Values from experiment

composition, source, core-level binding energy [eV]
"SiO2 (O 1s, for O)", measured, 533.1
"FeS1.6Se0.4 (powder, 3d5/2, for Se)", measured, 54.8
"TiC (Ti 2p, lowest-energy peak, TiC interlayer in graphite/Cu composite, for Ti)", measured, 454.9
"SiC (film, C 1s, carbon bound to silicon, for C)", measured, 282.6
"Sc (2p3/2, for Sc)", measured, 398.53
"Rb (3d5/2, for Rb)", measured, 111
"As40Se45Sb15 (amorphous, film, Se 3d, after laser illumination, for Se)", measured, 54.54
"K2SO4 (S 2p, C 1s reference 285 eV, for S)", measured, 168.9
"Eu (5p1/2, for Eu)", measured, 23.4
"BaTiO3 (2p3/2, for Ti)", measured, 458
"Li2B4O7 (Li 1s, relative to Fermi level, corrected for charging, for Li, 623 K)", measured, 56.7
"ZnO (film, 1s, F dopant in ZnO, 1.2 at.% F, for F)", measured, 684.5
"TiO2 (1s, bulk oxide peak, oxide grown on metal, for O)", measured, 530.2
"Tl2WO4 (4f7/2, for Tl)", measured, 121.4
"NiO (2p3/2, main peak, lower component, for Ni)", measured, 854.1
"Bi2WO6 (powder, orthorhombic, 4f7/2, for W)", measured, 35.3
"Ba (3p3/2, for Ba)", measured, 1063
"KSbF6 (2p3/2, for K)", measured, 293.5
"CaCO3 (powder, 1s, for O)", measured, 532.5
"Rb (2s, for Rb)", measured, 2066.1
"Ge (3d5/2, for Ge)", measured, 29
"ZnSO3 (Zn 3s, C 1s reference 285 eV, for Zn)", measured, 140.8
"La2(SO4)3 (3d5/2 main line, relative to vacuum, for La)", measured, 843.4
"Ca (2p3/2, for Ca)", measured, 346.4